Values from experiment

composition & method & activation energy of diffusion [kJ/mol] \\
\hline
Ti3Al (P63/mmc, α2, DO19, for Ga) & experiment & 315 \\
CdMg3 (disordered, for Cd, 428 to 554 K) & experiment & 53.6 \\